Measured properties

Q: What unit cell has been measured for Na5Al3F14 (P4/mnc, chiolite)?
A: a = 7.01 Å, c = 10.41 Å.

Q: What unit cell has been measured for Mg(OH)2 (hexagonal)?
A: c = 4.78 Å.

Q: What unit cell has been measured for SrNd2Se4 (I-43d, Th3P4 type)?
A: a = 8.989 Å.

Task: give the experimental result for EuIn (P4/mmm, AuCu type).
Answer: unit cell a = 5.351 Å, c = 4.288 Å

Q: What unit cell has been measured for U (α, orthorhombic)?
A: a = 2.858 Å, b = 5.877 Å, c = 4.955 Å.

Task: give the experimental result for K2.33Sr0.67Nb5O14.34 (P4/mbm).
Answer: unit cell a = 12.449 Å, c = 3.896 Å

Task: give the experimental result for CsNb3O8 (R-3m, rhombohedral R-3m).
Answer: unit cell a = 7.53 Å

Q: What unit cell has been measured for Ag0.73Pd0.27 (film, fcc, as-fired thick-film conductor, composition from average measured Pd:Ag ratio)?
A: a = 4.017 Å.

Q: What unit cell has been measured for Tl1.1Ca1.8Ba2Cu3.0O9.7 (Tl1223, primitive tetragonal)?
A: a = 3.843 Å, c = 15.871 Å.

Task: give the experimental result for PbZr0.6Ti0.4O3 (film, pseudo-cubic perovskite, pseudo-cubic cell, sol-gel film on Pt-coated Si).
Answer: unit cell a = 4.066 Å

Task: give the experimental result for PbMoO4 (I41/a, wulfenite).
Answer: unit cell a = 5.42 Å, c = 12.1 Å

Q: What unit cell has been measured for I (298 K)?
A: a = 7.27 Å, b = 9.79 Å, c = 4.79 Å.

Task: give the experimental result for FeP (MnP type).
Answer: unit cell a = 5.792 Å, b = 5.191 Å, c = 3.099 Å

Task: give the experimental result for KYbSiS4 (monoclinic).
Answer: unit cell c = 8.571 Å

Task: give the experimental result for CdAl2S4 (Fd-3m, spinel, high-pressure phase, made at 4.5 GPa and 400 C).
Answer: unit cell a = 10.24 Å

Task: give the experimental result for Hg3Te2I2 (monoclinic).
Answer: unit cell a = 14.276 Å, b = 9.722 Å, c = 14.382 Å

Task: give the experimental result for Mg3Ca3(PO4)4 (stanfieldite).
Answer: unit cell a = 22.841 Å, b = 9.994 Å, c = 17.088 Å

Q: What unit cell has been measured for TeO2 (powder, α (paratellurite))?
A: a = 4.812 Å, c = 7.616 Å.

Q: What unit cell has been measured for Ba3Gd(PO4)3 (I-43d, powder, eulytite)?
A: a = 10.465 Å.

Task: give the experimental result for Pr2PdGe6 (La2AlGe6 type).
Answer: unit cell a = 8.157 Å, b = 8.328 Å, c = 11.195 Å

Q: What unit cell has been measured for CoNiSn (P63/mmc, Ni2In type)?
A: a = 4.095 Å, c = 5.208 Å.

Q: What unit cell has been measured for CuNd3GeSe7 (hexagonal)?
A: a = 10.46 Å.

Task: give the experimental result for LiNi0.8Co0.07Mn0.1Fe0.03O2 (R-3m, powder, α-NaFeO2 type).
Answer: unit cell a = 2.883 Å, c = 14.196 Å

Task: give the experimental result for ZnWO4 (wolframite type).
Answer: unit cell a = 4.72 Å, b = 5.7 Å, c = 4.95 Å